composition	unit cell (measured)
Ni2Si (P63/mmc, NiAs type, high-temperature phase, above 1214 C)	a = 3.797 Å, c = 4.898 Å
YBa2Cu4O8 (orthorhombic)	a = 3.839 Å, b = 3.869 Å, c = 27.243 Å
AlPS4 (β, orthorhombic)	a = 5.66 Å
ZnCe (cubic)	a = 3.707 Å
Zn3P2 (tetragonal)	a = 8.11 Å, c = 11.47 Å
Dy (P63/mmc, hcp)	a = 3.59 Å, c = 5.651 Å
Be (hcp)	a = 2.28 Å
RbTaWO6 (powder, pyrochlore-related, 298 K)	a = 10.35 Å
SmS (film, metallic, metallic film)	a = 5.72 Å
TiCr2 (Fd-3m, α, C15, MgCu2 type)	a = 6.957 Å
Mg (P63/mmc, phase in as-cast Y-containing Mg-Ni-Cu alloy, 298 K)	a = 3.209 Å, c = 5.21 Å
CuTeBr (orthorhombic, superstructure cell)	a = 23.22 Å, b = 23.22 Å, c = 14.13 Å